Laboratory data

Experiments find that CrY2S4 (orthorhombic, cell with halved c) has a unit cell of c = 3.77 Å.
Experiments find that Ti0.3W0.7 (Im-3m, bcc) has a unit cell of a = 3.17 Å.
Experiment gives Na0.66Li0.22Ti0.78O2 (trigonal) a unit cell of a = 2.99 Å, c = 10.95 Å.
Experiments find that NaSCN (orthorhombic) has a unit cell of a = 5.63 Å, b = 13.33 Å, c = 4.08 Å.
Experiment gives ZrScW2PO12 (polycrystal, orthorhombic, Pnca setting, 298 K) a unit cell of a = 9.43 Å, b = 12.91 Å, c = 9.32 Å.
Experiments find that BiNbO4 (powder) has a unit cell of a = 5.69 Å, b = 11.73 Å, c = 4.99 Å.
Experiments find that Ni48Mn39In10Si3 (Pm-3m, polycrystal, B2, as-spun ribbon, 298 K) has a unit cell of a = 2.98 Å.
Experiment gives BAs (F-43m, zincblende, 298 K) a unit cell of a = 4.78 Å.